Laboratory data

In the laboratory, Al (RRR 4100, resistivity) shows a Debye temperature of 415 K. According to lab measurements, GaP has a Debye temperature of 435 K.